{"formula": "In0.57Tl0.43", "source": "lab-measured", "superconducting temperature [K]": 2.6}
{"formula": "Mo0.55Re0.45 (film, approximate, maximum over sputter deposition temperature)", "source": "lab-measured", "superconducting temperature [K]": 13}
{"formula": "HoBa2Cu3O7 (Pmmm, ceramic, orthorhombic YBa2Cu3O7 type, zero resistance)", "source": "lab-measured", "superconducting temperature [K]": 92}
{"formula": "V3Al (Pm-3n, A15)", "source": "lab-measured", "superconducting temperature [K]": 11.65}
{"formula": "In3.2Mo15Se19", "source": "lab-measured", "superconducting temperature [K]": 3.74}
{"formula": "FeTe0.5Se0.5 (polycrystal, onset, zero field)", "source": "lab-measured", "superconducting temperature [K]": 14.9}
{"formula": "TlBa2Ca2Cu3O9 (Tl-1223, highest reported, ideal formula)", "source": "lab-measured", "superconducting temperature [K]": 133}
{"formula": "Nb", "source": "lab-measured", "superconducting temperature [K]": 9.13}
{"formula": "Tc3Mo (highest reported)", "source": "lab-measured", "superconducting temperature [K]": 15.8}
{"formula": "Nb3Ge", "source": "lab-measured", "superconducting temperature [K]": 23.3}
{"formula": "YBa2Cu2.55O6.4 (ceramic, Cu-deficient)", "source": "lab-measured", "superconducting temperature [K]": 86}
{"formula": "V (zero field)", "source": "lab-measured", "superconducting temperature [K]": 5.38}